V3Sn
Band gap: 0 eV

V2AsC
Band gap: 0 eV

RhV3
Band gap: 0 eV

vanadium triiodide
Band gap: 0.7 eV

V3In
Band gap: 0 eV

tetravanadium heptoxide (V4O7)
Band gap: 0.15 eV